Laboratory data

[measured] Y3Al5O12 (Ia-3d, at 589 nm, garnet): refractive index = 1.832
[measured] SrCO3 (at 589 nm, strontianite, natural, 0.5 wt% BaO, 0.3 wt% CaO, greatest principal value): refractive index = 1.68